- Sn (white tin): superconducting temperature (experimental) 3.7 K
- Ta (Im-3m, bcc): superconducting temperature (experimental) 4.5 K
- Nb (Im-3m, film, bcc): superconducting temperature (experimental) 9.3 K
- BaPb0.75Bi0.25O3 (perovskite, approximate, optimal composition): superconducting temperature (experimental) 12 K
- SiC (B-doped): superconducting temperature (experimental) 1.4 K
- TlSr2Ca2Cu3O9 (nominal ideal oxygen content): superconducting temperature (experimental) 100 K
- PdBiTe (Pa-3, C2): superconducting temperature (experimental) 1.2 K
- FeSe (PbO type): superconducting temperature (experimental) 8 K
- HfV2 (Fd-3m, C15 (MgCu2 type)): superconducting temperature (experimental) 9.9 K
- Pb3Ca (Pm-3m, L1_2): superconducting temperature (experimental) 0.84 K
- YBa2Cu3O6.95 (powder): superconducting temperature (experimental) 92 K
- RbHgC4 (stage-one): superconducting temperature (experimental) 0.99 K